Measured properties

- CaMg(CO3)2 (R-3, at 589 nm, dolomite, along c, 293 K): refractive index (experimental) 1.5
- Al (at 488 nm): refractive index (experimental) 0.73